Values from experiment

Co4Nb2O9 (ceramic, microwave frequency) was studied experimentally, and its static permittivity equals 11. PbZr0.41Ti0.51Ni0.027Sb0.054O3 (ceramic, poled, eps33 at constant stress, 0.5 wt% MnO2 added) was studied experimentally, and its static permittivity equals 1250. As measured, SiO2 (amorphous, at 1 MHz, high-hydroxyl low-alkali silica, 298 K) is found to have a static permittivity of 4. As measured, LaBa2ZrO5.5 (Fm-3m, at 1 MHz) is found to have a static permittivity of 21. As measured, Bi3.25Nd0.75Ti3O12 (film, highly c-axis oriented) is found to have a static permittivity of 156. As measured, NaCl (at 10 kHz, 298 K) is found to have a static permittivity of 6.1. As measured, ZnS (cubic, 298 K) is found to have a static permittivity of 8.4. As measured, LiF (10^2 to 10^10 Hz, 298 K) is found to have a static permittivity of 9. InP (neither constant stress nor constant strain) was studied experimentally, and its static permittivity equals 13. As measured, Ta2O5 (amorphous, film, anodic, approximate) is found to have a static permittivity of 26. GaAs (cubic (-43m)) was studied experimentally, and its static permittivity equals 13. Al2O3 (R-3c, sapphire, 10^4 to 9x10^9 Hz, in the basal plane, 773 K) was studied experimentally, and its static permittivity equals 9.9.